Laboratory data

Measurements on Al2O3 (R-3c, alpha, 294 K) yield a heat capacity of 20 cal/(mol K).
Measurements on CrN (293 K) yield a heat capacity of 11 cal/(mol K).
By experiment, one obtains for NaOH(H2O) (298.15 K) a heat capacity of 22 cal/(mol K).
By experiment, one obtains for LiHF2 (298 K) a heat capacity of 17 cal/(mol K).